Reported measurements

- Ni (reciprocal of S44): elastic constant C44 (measured) 119 GPa
- La3Ga5SiO14 (P321, langasite, 293 K): elastic constant C44 (measured) 53 GPa
- TiO2 (P42/mnm, rutile, 298 K): elastic constant C44 (measured) 124 GPa
- Cu (fcc): elastic constant C44 (measured) 75 GPa